Reported measurements

Mo2Ti2AlC3 (ceramic, 99% dense, 1273 K) | experimental | thermal conductivity 6.05 W/(m K)
CaMg(CO3)2 (R-3, dolomite, in the basal plane, 298 K) | experimental | thermal conductivity 4.7 W/(m K)
C (graphite, pyrolytic graphite, in the basal plane, 1000 K) | experimental | thermal conductivity 500 W/(m K)
Cu (commercial purity C1100) | experimental | thermal conductivity 400 W/(m K)
MgGa2O4 (Fd-3m, spinel, 298 K) | experimental | thermal conductivity 16.26 W/(m K)
Si3N4 (293 K) | experimental | thermal conductivity 30.2 W/(m K)
CaO (8.75% porosity, 373 K) | experimental | thermal conductivity 13.9 W/(m K)
Ge (Fd-3m, diamond, 298 K) | experimental | thermal conductivity 58.62 W/(m K)
Ni0.5Mg0.5O (300 K) | experimental | thermal conductivity 4.02 W/(m K)
Zr (α, 298 K) | experimental | thermal conductivity 21.1 W/(m K)
NaAlSi2O6 (jadeite, 298 K) | experimental | thermal conductivity 5.62 W/(m K)
CrSi2 (ceramic, pressed and sintered, 298 K) | experimental | thermal conductivity 6 W/(m K)